Values from experiment

According to lab measurements, Al (commercial purity, grade L2) has a resistivity of 2.83 μΩ cm.
According to lab measurements, CoSi2 (Fm-3m, film, CaF2 type, monocrystalline epitaxial film, approximate) has a resistivity of 10 μΩ cm.
According to lab measurements, Ni (fcc) has a resistivity of 6.4 μΩ cm.
According to lab measurements, Mn (β, approximate value, 273 K) has a resistivity of 91 μΩ cm.
In the laboratory, Mo (2800 K) shows a resistivity of 77 μΩ cm.
In the laboratory, Ni2Si (film, typical value for thermally formed silicide) shows a resistivity of 25 μΩ cm.
In the laboratory, PuRh3 (Pm-3m, AuCu3 type, 300 K) shows a resistivity of 55 μΩ cm.
In the laboratory, YB4 (along c, 293 K) shows a resistivity of 31.3 μΩ cm.
In the laboratory, Sn (residual resistivity subtracted, 295 K) shows a resistivity of 11 μΩ cm.
According to lab measurements, W2C (approximate) has a resistivity of 80 μΩ cm.
In the laboratory, Cu (polycrystal, soft annealed foil, 81 K) shows a resistivity of 0.2548 μΩ cm.
According to lab measurements, Pt0.9Ir0.1 (alloy wire, nominal 90/10 composition, 293 K) has a resistivity of 23 μΩ cm.